Measured properties

Experiment gives SiC ((0001) face, at 400 nm, in the basal plane) a reflectance of 21.8 %.

Experiment gives GaAs (at 206.6 nm, calculated from measured dielectric function) a reflectance of 55 %.

Experiment gives Hg2Cl2 (at 23000 nm, residual-ray band) a reflectance of 9.8 %.

Experiment gives ZnS (P63mc, wurtzite, ore microscopy, visible light) a reflectance of 17 %.

Experiment gives CoS2 (Pa-3, at 580 nm, cattierite, natural mineral, minor Ni and Fe) a reflectance of 38.4 %.

Experiment gives NaCl (at 52000 nm, reststrahlen maximum) a reflectance of 82 %.

Experiments find that Sb (at 546 nm, native antimony, arsenic type, Rp, minimum reflectance, freshly polished) has a reflectance of 61.6 %.

Experiments find that CuAuTe4 (at 580 nm, kostovite, R1, lower-reflectance polarisation) has a reflectance of 51.7 %.

Experiments find that Pb9Sb22S42 (P63, at 400 nm, zinkenite, R2, higher of anisotropic pair) has a reflectance of 44.2 %.

Experiment gives Cr (at 460 nm) a reflectance of 59.8 %.

Experiment gives Pt (at 1060 nm) a reflectance of 75 %.

Experiment gives AgBiS2 (at 640 nm, matildite, R2, higher reflectance in polished section) a reflectance of 46.7 %.

Experiment gives W (film, at 1060 nm, evaporated film, 298 K) a reflectance of 58 %.

Experiment gives Pb6Sn2FeSb2S14 (at 589 nm, potosiite, R2, maximum of bireflectance) a reflectance of 35.1 %.

Experiments find that AgFe2S3 (argentopyrite, white light, in air, polished section) has a reflectance of 35 %.

Experiment gives Rh (film, at 1500 nm, evaporated film, 7 deg incidence, hemispherical collection, 298 K) a reflectance of 83.83 %.